Laboratory data

compound & method & Curie-Weiss temperature [K] \\
\hline
Sr2ScO3CoAs (polycrystal) & experiment & 78 \\
CeMnSi2 (Cmcm, TbFeSi2 type) & experiment & 420 \\
KFe3(SO4)2(OH)6 (R-3m, jarosite) & experiment & -828 \\
U2Os3Al9 (Y2Co3Ga9 type, along [100]) & experiment & -14 \\